{"formula": "Ru (hexagonal, along c, 298 K)", "source": "experimental", "linear thermal expansion coefficient [10⁻⁶/K]": 8.6}
{"formula": "Ta (mean linear, 273 to 373 K)", "source": "experimental", "linear thermal expansion coefficient [10⁻⁶/K]": 6.57}
{"formula": "LiNbO3 (in the basal plane, 300 K)", "source": "experimental", "linear thermal expansion coefficient [10⁻⁶/K]": 15.7}
{"formula": "Th0.9Dy0.1O1.95 (293 to 1473 K)", "source": "experimental", "linear thermal expansion coefficient [10⁻⁶/K]": 9.27}
{"formula": "Zr0.9Cu0.1V1.6P0.4O6.9 (cubic, 523 to 773 K)", "source": "experimental", "linear thermal expansion coefficient [10⁻⁶/K]": -5.857}
{"formula": "Nb (Im-3m, bcc, 273 to 1273 K)", "source": "experimental", "linear thermal expansion coefficient [10⁻⁶/K]": 7.88}
{"formula": "Al2SiO5 (sillimanite, along b)", "source": "experimental", "linear thermal expansion coefficient [10⁻⁶/K]": 7.6}
{"formula": "Bi (in the basal plane, 100 K)", "source": "experimental", "linear thermal expansion coefficient [10⁻⁶/K]": 9.96}
{"formula": "CaF2 (approximate value)", "source": "experimental", "linear thermal expansion coefficient [10⁻⁶/K]": 18}
{"formula": "LiBr (Fm-3m, NaCl structure, 200 K)", "source": "experimental", "linear thermal expansion coefficient [10⁻⁶/K]": 41.4}
{"formula": "UO2 (Fm-3m, CaF2 type, 300 to 1500 K)", "source": "experimental", "linear thermal expansion coefficient [10⁻⁶/K]": 10.8}
{"formula": "Se (amorphous)", "source": "experimental", "linear thermal expansion coefficient [10⁻⁶/K]": 40}